Laboratory data

BiOCl (P4/nmm, PbFCl type, 299 K) by measurement -> unit cell a = 3.891 Å, c = 7.369 Å
Mg0.5Mn0.5Fe2O4 (quenched from 1400 C) by measurement -> unit cell a = 8.455 Å
Zn0.98Ni0.01Co0.01O (P63mc, powder, wurtzite, calcined at 1100 C) by measurement -> unit cell c = 5.205 Å
Pu (α, monoclinic, 294 K) by measurement -> unit cell a = 6.183 Å, b = 4.822 Å, c = 10.963 Å